Laboratory data

compound	superconducting temperature (measured) [K]
YRu4P12 (Im-3, filled skutterudite)	8.5
Tl2Ba2CaCu2O8 (p-type, unspecified oxygen excess)	110